Measured properties

Experiment gives TiSi2 (293 K) a microindentation hardness of 8.82 GPa.

Experiments find that WSi2 (tetragonal, 0.5 N load) has a microindentation hardness of 12.5 GPa.

Experiment gives CoSi2 (load 0.2 N, 293 K) a microindentation hardness of 5.52 GPa.

Experiment gives WC (polycrystal, Vickers microhardness, sintered without Co, 180 nm grains) a microindentation hardness of 16 GPa.